Experimental results

When Sr(NO3)2 (298 K) is measured, the standard entropy is 195 J/(mol K).
When Li2SeO4(H2O) (derived from Gibbs energy and enthalpy, 298.15 K) is measured, the standard entropy is 181.76 J/(mol K).